Measured properties

Task: give the experimental result for Cu0.706Zn0.294 (473 K).
Answer: thermal conductivity 143 W/(m K)

Task: give the experimental result for Ge (298 K).
Answer: thermal conductivity 59 W/(m K)

Task: give the experimental result for Au (99.9% Au, 273 K).
Answer: thermal conductivity 298 W/(m K)

Q: What thermal conductivity has been measured for Al2O3 (ceramic, 2% porosity, 300 K)?
A: 36 W/(m K).

Task: give the experimental result for Ni0.78Cr0.22 (composition converted from weight %, 673.15 K).
Answer: thermal conductivity 19 W/(m K)

Task: give the experimental result for Pb (highest-purity specimen, 300 K).
Answer: thermal conductivity 35 W/(m K)

Task: give the experimental result for Fe3O4 (magnetite, typical value, 293 K).
Answer: thermal conductivity 5.3 W/(m K)

Task: give the experimental result for BN (ceramic, hexagonal, hot-pressed, parallel to pressing, 1273 K).
Answer: thermal conductivity 12 W/(m K)

Task: give the experimental result for Ta (291 K).
Answer: thermal conductivity 55 W/(m K)

Task: give the experimental result for SiN1.1 (amorphous, film, LPCVD film, 300 K).
Answer: thermal conductivity 3.2 W/(m K)

Q: What thermal conductivity has been measured for Zn0.96Al0.02Ga0.02O (polycrystal, 1247 K)?
A: 5 W/(m K).

Q: What thermal conductivity has been measured for LiH (in inert gas, 673 K)?
A: 4.1 W/(m K).

Task: give the experimental result for InP (250 K).
Answer: thermal conductivity 90 W/(m K)

Q: What thermal conductivity has been measured for Be3Al2Si6O18 (beryl, mineral, 83 K)?
A: 8.8 W/(m K).

Q: What thermal conductivity has been measured for Hf (673 K)?
A: 21 W/(m K).

Task: give the experimental result for NaCl (halite, mineral cement in sandstone, 373 K).
Answer: thermal conductivity 4.8 W/(m K)

Task: give the experimental result for Si (amorphous, film, sputtered, cross-plane).
Answer: thermal conductivity 1.4 W/(m K)

Q: What thermal conductivity has been measured for Bi2Se3 (total, n-type)?
A: 2.7 W/(m K).

Q: What thermal conductivity has been measured for Pb (173 K)?
A: 37 W/(m K).

Task: give the experimental result for Ag (99.99+% pure, 673 K).
Answer: thermal conductivity 401 W/(m K)

Q: What thermal conductivity has been measured for SnO2 (P42/mnm, rutile, in the basal plane)?
A: 55 W/(m K).

Q: What thermal conductivity has been measured for SiC (ceramic, α, pressureless-sintered dense commercial ceramic)?
A: 43 W/(m K).

Q: What thermal conductivity has been measured for SiO2 (quartz, along c, 83 K)?
A: 49 W/(m K).

Task: give the experimental result for Bi2S2.91Cl0.09 (polycrystal, orthorhombic, lattice part, textured, perpendicular to pressing direction, >90% dense, 298 K).
Answer: thermal conductivity 0.55 W/(m K)